Values from experiment

Experiment gives Zn (polycrystal, common drawn wire) a Young's modulus of 93.7 GPa.
Experiments find that TaC (Fm-3m, NaCl type) has a Young's modulus of 560 GPa.
Experiment gives W a Young's modulus of 389.6 GPa.
Experiments find that Ir has a Young's modulus of 540 GPa.
Experiment gives Au (minimum over crystal directions) a Young's modulus of 41 GPa.
Experiments find that Ca10(PO4)6(OH)2 (P63/m, film, hydroxyapatite, RF-sputtered (002)-textured coating, Ca/P 1.75-1.79, on Ti blasted with 250-320 um grit, 2 mN load) has a Young's modulus of 118.41 GPa.
Experiments find that TiN (film, HiPIMS sputtered, density 5.27 g/cm3, compressive stress 1.76 GPa) has a Young's modulus of 310 GPa.
Experiment gives Al6Si2O13 (mullite, approximate value) a Young's modulus of 200 GPa.